composition, source, unit cell
LaNi3In6, lab-measured, "a = 4.39 Å, b = 7.57 Å, c = 12.11 Å"
"SrBi2Ta1.9W0.1O9 (ceramic, sintered at 1100 C)", lab-measured, "a = 5.51 Å, b = 5.5 Å, c = 25.03 Å"
"CuTe (vulcanite, orthorhombic cell)", lab-measured, "a = 4.09 Å, b = 6.95 Å, c = 3.15 Å"
K2Ca5(SO4)6(H2O) (görgeyite), lab-measured, "a = 17.48 Å, b = 6.83 Å, c = 18.23 Å"
La2PdGe6 (La2AlGe6 type), lab-measured, "a = 8.22 Å, b = 8.42 Å, c = 11.29 Å"
Ba4.2Nd9.2Ti18O54 (ceramic), lab-measured, "a = 12.19 Å, b = 22.32 Å"
"WO3 (P4/nmm, HT (tetragonal, P4/nmm), 1200 K)", lab-measured, "a = 5.3 Å, c = 3.94 Å"
Cd (hexagonal), lab-measured, "a = 2.99 Å, c = 5.62 Å"
"Al12Re (Im-3, cubic)", lab-measured, a = 7.53 Å
"Na2La8(SiO4)6(OH)2 (P63/m, apatite)", lab-measured, "a = 9.74 Å, c = 7.17 Å"
"C2.3F (stage 1 graphite intercalation compound, monoclinic, graphite matrix subcell, b perpendicular to graphite planes, 298 K)", lab-measured, "a = 2.29 Å, b = 11.2 Å, c = 2.45 Å"
"Ta0.10W0.90 (Im-3m, A2 (bcc))", lab-measured, a = 3.18 Å
Ba2Cu5F14 (α), lab-measured, "a = 18.17 Å, b = 6.65 Å, c = 10.33 Å"
CdHg(SCN)4 (tetragonal), lab-measured, c = 4.22 Å
Be (hexagonal), lab-measured, "a = 2.29 Å, c = 3.58 Å"
"ErVB4 (YCrB4 type, 298 K)", lab-measured, c = 3.45 Å